Reported measurements

Ti0.706V0.294 (bcc) was studied experimentally, and its density equals 4.929 g/cm³. Fe3Al2(SiO4)3 (Ia-3d, almandine, calculated from X-ray cell) was studied experimentally, and its density equals 4.313 g/cm³. As measured, LuI3 (hexagonal) is found to have a density of 5.6 g/cm³. Na2Pb6Nd2(AsO4)6Cl2 (P63/m, powder, apatite-type, directly measured density) was studied experimentally, and its density equals 6.3 g/cm³. V3Si (Pm-3n, A15, X-ray density, fast-neutron irradiated, 22.2e18 cm-2) was studied experimentally, and its density equals 5.69 g/cm³. LiH (7Li isotope, 298 K) was studied experimentally, and its density equals 0.775 g/cm³. V (Im-3m, bcc) was studied experimentally, and its density equals 6.15 g/cm³. MgCO3(H2O)5 (P21/m, lansfordite) was studied experimentally, and its density equals 1.69 g/cm³. As measured, Cu2S (chalcocite, given as specific gravity) is found to have a density of 5.6 g/cm³. As measured, Mn3Si (β, phase stable above 600°) is found to have a density of 6.6 g/cm³. As measured, NiSi is found to have a density of 5.86 g/cm³. CaCO3 (Pnma, aragonite, listed as specific gravity) was studied experimentally, and its density equals 3 g/cm³. As measured, V2O5 (orthorhombic) is found to have a density of 3.35 g/cm³. TiCl2 was studied experimentally, and its density equals 3.1 g/cm³. As measured, SiO2 (α-cristobalite (high-temperature, cubic), 573 K) is found to have a density of 2.22 g/cm³. As measured, Mn3Al2(SiO4)3 (Ia-3d, spessartite garnet, specific gravity of mineral) is found to have a density of 4.2 g/cm³. ZrB2 (theoretical (full) density) was studied experimentally, and its density equals 6.09 g/cm³. As measured, La0.33NbO3 (perovskite, from unit-cell volume) is found to have a density of 5.133 g/cm³. As measured, Cd3N2 (anti-Tl2O3 type) is found to have a density of 7.67 g/cm³. Yb (fcc) was studied experimentally, and its density equals 6.98 g/cm³. Rb2CdGe3S8 (orthorhombic, calculated from X-ray cell) was studied experimentally, and its density equals 3.313 g/cm³. As measured, LiFePO4 is found to have a density of 3.7 g/cm³. As2O3 (Fd-3m, cubic) was studied experimentally, and its density equals 3.874 g/cm³. As measured, Fe0.942Si0.058 (3 wt% Si) is found to have a density of 7.67 g/cm³. As measured, K (Im-3m, bcc, 5 K) is found to have a density of 0.91 g/cm³. KMgCl3 (Pnma, orthorhombic perovskite) was studied experimentally, and its density equals 2.34 g/cm³. As measured, Ca3Al2(SiO4)3 (grossular garnet) is found to have a density of 3.61 g/cm³. As measured, Co (fcc, 293 K) is found to have a density of 8.7 g/cm³. As measured, NH4HF2 (solid, 293 K) is found to have a density of 1.52 g/cm³. Mg2B2O5 (whisker) was studied experimentally, and its density equals 2.91 g/cm³. As measured, TiFe (Pm-3m, CsCl type) is found to have a density of 6.5 g/cm³. Lu was studied experimentally, and its density equals 9.846 g/cm³.